Reported measurements

Fe3O4 (theoretical density) | measured | density 5.24 g/cm³
Mg(NO3)2(H2O)2 (298 K) | measured | density 2.0256 g/cm³
Pd0.472Cu0.528 (composition converted from weight percent) | measured | density 10.6 g/cm³
HCl (Fm-3m, β, 107 K) | measured | density 1.47 g/cm³
PtAs2 (Pa-3, sperrylite) | measured | density 10.6 g/cm³
Ca4Mg(AsO3OH)2(AsO4)2(H2O)4 (irhtemite, X-ray density) | measured | density 3.153 g/cm³
K2Fe(SO4)2(H2O)6 (monoclinic) | measured | density 2.169 g/cm³
HfF4 | measured | density 7.13 g/cm³
TiO2 (300 K) | measured | density 4.28 g/cm³
ZnAl2O4 (Fd-3m, gahnite (spinel), synthetic, blue) | measured | density 4.4 g/cm³
ZnS (298 K) | measured | density 4.087 g/cm³
Sb (298 K) | measured | density 6.6892 g/cm³